By experiment, one obtains for NiCl2 (298 K) a standard entropy of 98 J/(mol K).
By experiment, one obtains for KI (Fm-3m, B1, 298 K) a standard entropy of 106.34 J/(mol K).
By experiment, one obtains for TiO2 (tetragonal (β), 298 K) a standard entropy of 50 J/(mol K).
Measurements on CaCO3 (aragonite, 298 K) yield a standard entropy of 88.7 J/(mol K).
Measurements on Sc (298 K) yield a standard entropy of 34.78 J/(mol K).
By experiment, one obtains for NbBr5 (298 K) a standard entropy of 258.8 J/(mol K).
By experiment, one obtains for PbSiO3 (alamosite, 298.15 K) a standard entropy of 109.9 J/(mol K).
Measurements on MgCl2(H2O)6 (298 K) yield a standard entropy of 366.3 J/(mol K).